Values from experiment

Researchers measured Ca0.55Bi0.3MoO4 (ceramic, diffuse reflectance Tauc plot) and found that its smallest direct gap is 3.31 eV.
When WSe2 (2H, A exciton transition energy, exciton binding not added, 77 K) is measured, the smallest direct gap is 1.71 eV.
Researchers measured FeSi2 (β, optical measurements, 298 K) and found that its smallest direct gap is 0.84 eV.
Researchers measured AlAs (2 K) and found that its smallest direct gap is 3.1 eV.
Researchers measured Si (at zone centre) and found that its smallest direct gap is 3.4 eV.
Researchers measured C (Fd-3m, diamond, Γ25'v to Γ15c) and found that its smallest direct gap is 7.3 eV.
When As2S3 (orpiment, light polarised E parallel to c, optical absorption, along c) is measured, the smallest direct gap is 2.74 eV.
When GaP (at zone centre) is measured, the smallest direct gap is 2.8 eV.
Researchers measured Pb5Bi18Se32 (monoclinic) and found that its smallest direct gap is 0.4 eV.
When CdIn2Se4 (P-42m, α, optical absorption) is measured, the smallest direct gap is 1.64 eV.
Researchers measured WS2 (A exciton transition energy, exciton binding not added, 77 K) and found that its smallest direct gap is 2.06 eV.
When CdIn2S4 (Fd-3m, spinel, allowed transition, optical, 300 K) is measured, the smallest direct gap is 2.62 eV.
Researchers measured Ca0.4Bi0.4MoO4 (ceramic, diffuse reflectance Tauc plot) and found that its smallest direct gap is 3.4 eV.
Researchers measured MoSe2 (2H) and found that its smallest direct gap is 1.6 eV.
When Al0.53In0.47P (film, disordered alloy, Γc-Γv, photoreflectance, 12 K) is measured, the smallest direct gap is 2.71 eV.
Researchers measured AlP (F-43m, zincblende, 77 K) and found that its smallest direct gap is 3.62 eV.
When AlAs is measured, the smallest direct gap is 3.13 eV.
When CdGa2Se4 (I-4, direct, optical absorption) is measured, the smallest direct gap is 2.41 eV.
When Ga2O3 (C2/m, β, optical absorption) is measured, the smallest direct gap is 4.48 eV.
When In2S3 (β, optical, 300 K) is measured, the smallest direct gap is 2.0 eV.
Researchers measured MoSe2 (bulk) and found that its smallest direct gap is 1.42 eV.
Researchers measured PtSb2 and found that its smallest direct gap is 0.4 eV.
Researchers measured CaS (Fm-3m, NaCl structure, at X, 2 K) and found that its smallest direct gap is 5.34 eV.
Researchers measured BaSnO3 (film, heteroepitaxial film) and found that its smallest direct gap is 3.36 eV.
When AlAs (approximate) is measured, the smallest direct gap is 3.0 eV.
When Ag3AsS3 (R3c, proustite, E perpendicular to c, in the basal plane, 298 K) is measured, the smallest direct gap is 2.18 eV.
When Cu1.85Se (film) is measured, the smallest direct gap is 2.2 eV.
When FeSi2 (Cmce, β, p-type, from fit to temperature dependence, optical absorption, 300 K) is measured, the smallest direct gap is 0.87 eV.
Researchers measured CaS (at X, 2 K) and found that its smallest direct gap is 5.34 eV.
Researchers measured Sb2S3 (direct, optical absorption) and found that its smallest direct gap is 1.72 eV.
When CdGa2S4 (I-4, thiogallate, forbidden transition, optical, 300 K) is measured, the smallest direct gap is 3.25 eV.
When ZnSiAs2 (I-42d, chalcopyrite, A transition, pseudodirect material, 300 K) is measured, the smallest direct gap is 2.13 eV.